Measured properties

When Ti0.7V0.3C0.4H0.84 (fcc) is measured, the density is 4.572 g/cm³.
When NbI5 (P21/c, monoclinic) is measured, the density is 5.29 g/cm³.
When NaSm3GeS7 (hexagonal, calculated from X-ray cell, 100 K) is measured, the density is 5.162 g/cm³.
Researchers measured Pb9As4S15 (gratonite, rhombohedral) and found that its density is 6.22 g/cm³.
Researchers measured K3Bi (P63/mmc, hexagonal, calculated (X-ray) density) and found that its density is 2.98 g/cm³.
Researchers measured C (Fd-3m, diamond) and found that its density is 3.517 g/cm³.
Researchers measured K2S (Fm-3m, fluorite) and found that its density is 1.81 g/cm³.
When PbCl(OH) (paralaurionite, monoclinic) is measured, the density is 6.1 g/cm³.
When TaC (cubic) is measured, the density is 14.3 g/cm³.
Researchers measured Ca2Mg4FeSbO2(Si4Be2O18) (welshite, specific gravity, natural mineral) and found that its density is 3.77 g/cm³.
Researchers measured PbSO4 and found that its density is 6.4 g/cm³.
Researchers measured SrAu2Ge2 (I4/mmm, ThCr2Si2 type, X-ray density) and found that its density is 9.89 g/cm³.
When PbWO4 (I41/a, stolzite) is measured, the density is 8.2 g/cm³.
Researchers measured SrI2 (Eu-doped) and found that its density is 4.55 g/cm³.
When Ni(ClO3)2(H2O)6 (cubic) is measured, the density is 2.07 g/cm³.
Researchers measured PtBiTe (Pa-3, maslovite) and found that its density is 11.81 g/cm³.
Researchers measured PbO and found that its density is 9.4 g/cm³.
Researchers measured Se (γ) and found that its density is 4.82 g/cm³.
When Zn (rounded value, 298 K) is measured, the density is 7.1 g/cm³.
When U2N3 (cubic) is measured, the density is 11.302 g/cm³.
Researchers measured Nd (hex) and found that its density is 7 g/cm³.
When PrOF is measured, the density is 6.4 g/cm³.
Researchers measured Fe0.92O (Fm-3m, rock salt, 298 K) and found that its density is 5.68 g/cm³.
Researchers measured Cd (printed as specific gravity) and found that its density is 8.64 g/cm³.